Experimental results

As measured, K0.47Na0.53NbO3 (constant field, poled along pseudocubic [001]) is found to have an elastic constant C13 of 46 GPa. Bi (trigonal, 298 K) was studied experimentally, and its elastic constant C13 equals 23.4 GPa. Hf (hexagonal, 298 K) was studied experimentally, and its elastic constant C13 equals 66 GPa. As measured, H2O (ice, hexagonal, 268 K) is found to have an elastic constant C13 of 5.81 GPa. As measured, Mg1.8Fe0.2SiO4 (olivine, 1100 K) is found to have an elastic constant C13 of 63.4 GPa. As measured, Pb5(SiO4)(VO4)2 (hexagonal, 293 K) is found to have an elastic constant C13 of 36 GPa. As measured, Fe2SiO4 (fayalite (olivine), 298 K) is found to have an elastic constant C13 of 92 GPa. Ga (α-Ga) was studied experimentally, and its elastic constant C13 equals 33 GPa. Y was studied experimentally, and its elastic constant C13 equals 21 GPa. Zn (hexagonal, 295 K) was studied experimentally, and its elastic constant C13 equals 53 GPa. NaNO2 (294 K) was studied experimentally, and its elastic constant C13 equals 16.4 GPa. As measured, HIO3 (orthorhombic, 293 K) is found to have an elastic constant C13 of 11.7 GPa. Al2O3 (trigonal (-3m)) was studied experimentally, and its elastic constant C13 equals 111 GPa. SbSI (paraelectric phase I, listed as constant-D stiffness, paraelectric phase, 295 K) was studied experimentally, and its elastic constant C13 equals 9.3 GPa. Al2O3 (800 K) was studied experimentally, and its elastic constant C13 equals 110.6 GPa. As measured, Li2SO4(H2O) (monoclinic, 298 K) is found to have an elastic constant C13 of 17.3 GPa.